Reported measurements

- Fe (99% pure): Curie temperature (lab-measured) 1043 K
- Rh2MnGe (L21): Curie temperature (lab-measured) 450 K
- La0.8Ca0.2MnO3 (perovskite): Curie temperature (lab-measured) 198 K
- Na5Fe3F14: Curie temperature (lab-measured) 80 K
- RbNi0.7Co0.3F3: Curie temperature (lab-measured) 109 K
- CrO2 (P42/mnm, rutile): Curie temperature (lab-measured) 396 K
- Rh2NiSn: Curie temperature (lab-measured) 93 K
- Cr5S6 (ferrimagnetic, further transformation at 158 K): Curie temperature (lab-measured) 305 K